Experiments find that Ba2NH (rocksalt-based) has a unit cell of a = 5.86 Å.
Experiment gives SiC (P63mc, carborundum III (B5)) a unit cell of a = 3.1 Å, c = 10.11 Å.
Experiments find that Rb2SiF6 (J1_1 (K2PtCl6 type)) has a unit cell of a = 8.47 Å.
Experiments find that OsTe2 (cubic) has a unit cell of a = 6.38 Å.
Experiment gives As (α, 299 K) a unit cell of a = 3.76 Å, c = 10.55 Å.
Experiment gives (H2O)Fe3(SO4)2(OH)5(H2O) (alunite type) a unit cell of c = 16.93 Å.
Experiments find that KCrSnS4 (trigonal, 115 K) has a unit cell of a = 3.58 Å, c = 24.83 Å.
Experiments find that (Mg4.5Al1.5)(Si2.5Al1.5)O10(OH)8 (powder, aluminous clinochlore, monoclinic IIb-2) has a unit cell of a = 5.29 Å, b = 9.21 Å, c = 14.36 Å.
Experiments find that Nd2Zr2O7 (Fd-3m, pyrochlore) has a unit cell of a = 10.68 Å.
Experiment gives Sr4PtO6 (R-3c, K4CdCl6 type) a unit cell of a = 9.74 Å, c = 11.9 Å.
Experiment gives NbSe3 (monoclinic) a unit cell of a = 10.01 Å, b = 3.48 Å, c = 15.63 Å.
Experiment gives Cs3BAs2 (monoclinic) a unit cell of a = 10.07 Å, b = 9.87 Å, c = 10.17 Å.
Experiments find that UBe12.95Cu0.05 (powder, nominal composition, same arc cast and annealed, 298 K) has a unit cell of a = 10.26 Å.
Experiment gives Ge (Fd-3m, diamond, 300 K) a unit cell of a = 5.65 Å.
Experiments find that Zr6Ni16Si7 (Fm-3m, G phase, Mg6Mn23 type) has a unit cell of a = 11.47 Å.
Experiment gives Pb2Nb2O7 (Fd-3m, cubic pyrochlore) a unit cell of a = 10.51 Å.
Experiment gives Zn(PO3)2 (polymorph with the short 4.96 A c axis) a unit cell of a = 9.73 Å, b = 8.89 Å, c = 4.96 Å.
Experiments find that WO2 has a unit cell of a = 5.56 Å, b = 4.9 Å, c = 5.66 Å.
Experiments find that Sr4Ti3O10 has a unit cell of a = 3.9 Å, c = 28.1 Å.
Experiments find that ZnTe has a unit cell of a = 6.09 Å.
Experiments find that ZnAl2S4 (P63mc, wurtzite) has a unit cell of c = 6.14 Å.
Experiments find that MnSeO4 (α, NiSO4 type) has a unit cell of c = 6.8 Å.
Experiment gives FeSO4OH(H2O)5 (fibroferrite) a unit cell of a = 24.12 Å, c = 7.63 Å.
Experiment gives SmBO3 (P63/mmc, hexagonal pseudo-vaterite) a unit cell of a = 3.86 Å, c = 8.98 Å.